- Cu2S (film, γ (chalcocite), transmission and reflection, 300 K): smallest direct gap (experimental) 1.8 eV
- Fe0.85Co0.15Si2 (film, β, orthorhombic, ion-beam synthesized buried layer in Si, optical absorption): smallest direct gap (experimental) 0.7 eV
- GaSe (P-6m2, ε, optical absorption): smallest direct gap (experimental) 2.0 eV
- AlAs (at zone centre, 0 K): smallest direct gap (experimental) 3.1 eV
- WSe2 (A exciton transition energy, exciton binding not added, piezoreflectance, 300 K): smallest direct gap (experimental) 1.6 eV
- CrSi2 (optical absorption): smallest direct gap (experimental) 0.7 eV
- AlSb: smallest direct gap (experimental) 2.5 eV
- Fe2O3 (R-3c, corundum, photoelectrolysis quantum efficiency): smallest direct gap (experimental) 2.6 eV
- AlP (cubic, at the Γ point, 4.2 K): smallest direct gap (experimental) 3.6 eV
- GaP: smallest direct gap (experimental) 2.9 eV
- GaS (77 K): smallest direct gap (experimental) 3.0 eV
- Al0.35Ga0.15In0.5P (film, disordered alloy, Γc-Γv, photoreflectance, 12 K): smallest direct gap (experimental) 2.5 eV
- Ga2O3 (ε (κ)): smallest direct gap (experimental) 4.9 eV
- AlAs (at the zone centre): smallest direct gap (experimental) 3.1 eV
- GaAs0.48P0.52 (film, n~1e17 cm-3, optical, 77 K): smallest direct gap (experimental) 2.2 eV
- AlAs (F-43m, zincblende, transmission, 300 K): smallest direct gap (experimental) 3.1 eV
- AlAs (300 K): smallest direct gap (experimental) 2.9 eV
- CdGa2Se4 (I-4, optical absorption): smallest direct gap (experimental) 2.4 eV
- AlAs (direct Γ minimum, rounded value, 298 K): smallest direct gap (experimental) 3.0 eV
- AlSb (p-type, electroreflectance, 300 K): smallest direct gap (experimental) 2.2 eV
- CdO (polycrystal, degenerate n-type, lower electron concentration (1-4e19 cm-3), photocurrent quantum-yield spectra): smallest direct gap (experimental) 2.1 eV
- Bi2Te3: smallest direct gap (experimental) 0.2 eV
- Mo0.2W0.8Se2 (A exciton transition energy, exciton binding not added, piezoreflectance, 300 K): smallest direct gap (experimental) 1.6 eV